Experimental results

composition & method & standard entropy [cal/(mol K)] \\
\hline
NiSe1.25 (298 K) & experiment & 19 \\
HgS (cinnabar, 298 K) & experiment & 20 \\
GeO2 (tetragonal, 298 K) & experiment & 9.5 \\
SiO2 (amorphous, silica glass, 298 K) & experiment & 11 \\
Sb2O4 (298.16 K) & experiment & 30 \\
NiSO4(H2O)6 (298 K) & experiment & 80 \\
Ag2S (rhombic α, 298 K) & experiment & 35 \\
ZnI2 (R-3m, CdCl2 type, 298 K) & experiment & 38 \\